iodine (I)
Band gap: 1.3 eV

cadmium diiodide
Band gap: 3.5 eV